Measured properties

composition	activation energy of diffusion (lab-measured) [kJ/mol]
Ag0.97Sn0.03 (for Ag, 893 to 1073 K)	160.8